Reported measurements

- MnF2 (at 589 nm, in the basal plane): refractive index (measured) 1.472
- HIO3 (at 633 nm, α, middle principal value): refractive index (measured) 1.96
- ZnS (film, nominal visible value): refractive index (measured) 2.35
- KAlSi3O8 (C2/m, at 589 nm, high sanidine, middle principal value): refractive index (measured) 1.522
- Rb2Mn(SO4)2(H2O)6 (at 670.8 nm, middle principal value, 298 K): refractive index (measured) 1.4781
- Be3Al2Si6O18 (at 589 nm, beryl, along c): refractive index (measured) 1.564
- NaScF4 (at 589 nm, hexagonal, in the basal plane): refractive index (measured) 1.431
- KAlSiO4 (at 589 nm, kaliophilite, orthorhombic, least principal value): refractive index (measured) 1.528